Experimental results

In the laboratory, Mg5Fe(PO4)4(H2O)16 (at 589 nm, middle principal value) shows a refractive index of 1.5533.
According to lab measurements, FeO(OH) (at 589 nm, goethite (α), single value) has a refractive index of 2.39.